DyFe0.8Mn1.2 (Fd-3m, powder, C15 (MgCu2 type), 4.2 K) by measurement -> saturation moment per atom 2.3 μB
Co2FeAl (polycrystal, B2, not annealed) by measurement -> saturation moment per atom 1.3 μB